Values from experiment

In the laboratory, GaAs0.25Sb0.75 (film, 77 K) shows a static permittivity of 13.6.
According to lab measurements, PbNb2O6 (ceramic, orthorhombic, poled, 88.4% dense) has a static permittivity of 280.
In the laboratory, Ca(Gd0.5Nb0.5)O3 (ceramic, at microwave frequency) shows a static permittivity of 26.
In the laboratory, Al2O3 (293 K) shows a static permittivity of 8.8.
In the laboratory, Al2O3 (ceramic, at 1 kHz, 298 K) shows a static permittivity of 9.5.
According to lab measurements, Ca0.66La0.17Nd0.17Ti0.66Ga0.34O3 (ceramic, at microwave frequency) has a static permittivity of 49.
According to lab measurements, Ba2NaNb5O15 (constant strain, along c) has a static permittivity of 32.
According to lab measurements, CdS has a static permittivity of 10.
In the laboratory, NH4H2PO4 (along c) shows a static permittivity of 15.3.
According to lab measurements, KH2PO4 (at 1 kHz, along a, 298 K) has a static permittivity of 43.4.
According to lab measurements, CaCO3 has a static permittivity of 9.1.
According to lab measurements, KCl (298 K) has a static permittivity of 4.7.